Values from experiment

As measured, Al2O3 (R-3c, α-Al2O3 (trigonal), from Hill average moduli, elastic, 300 K) is found to have a Debye temperature of 1040 K.
As measured, LaNi5H6 (Ni-site Debye temperature only, from gamma-ray scattering) is found to have a Debye temperature of 430 K.
Cd (high-temperature value, from about a third of theta to theta, resistivity) was studied experimentally, and its Debye temperature equals 130 K.
As measured, La is found to have a Debye temperature of 151 K.